{"formula": "Ag8GeS6", "source": "measured", "band gap [eV]": 1.4}
{"formula": "In0.7Ga0.3As0.65P0.35 (film)", "source": "measured", "band gap [eV]": 0.95}
{"formula": "ZnS (direct, 0 K)", "source": "measured", "band gap [eV]": 3.7}
{"formula": "GaAs (cubic)", "source": "measured", "band gap [eV]": 1.35}
{"formula": "SiC (R3m, 15R, indirect)", "source": "measured", "band gap [eV]": 2.9}
{"formula": "LiNbO3 (doped with 0.003 wt% Gd and 0.65 wt% Mg)", "source": "measured", "band gap [eV]": 3.62}
{"formula": "AlAs (indirect, 0 K)", "source": "measured", "band gap [eV]": 2.23}
{"formula": "CuGa5S8 (amorphous, film, spray pyrolysis)", "source": "measured", "band gap [eV]": 2.0}
{"formula": "BaZrO3", "source": "measured", "band gap [eV]": 5.0}
{"formula": "GaAs (extrapolated to 0 K from electrical measurements, conductivity and Hall effect)", "source": "measured", "band gap [eV]": 1.4}
{"formula": "GaP", "source": "measured", "band gap [eV]": 2.2}
{"formula": "Ti2O3 (corundum, approximate, low-temperature semiconducting phase)", "source": "measured", "band gap [eV]": 0.1}
{"formula": "Ru2Si3 (high-temperature, thermal gap)", "source": "measured", "band gap [eV]": 0.44}
{"formula": "Se (trigonal)", "source": "measured", "band gap [eV]": 1.87}
{"formula": "LiNbO3 (R3c, trigonal)", "source": "measured", "band gap [eV]": 4.2}
{"formula": "ZnO", "source": "measured", "band gap [eV]": 3.27}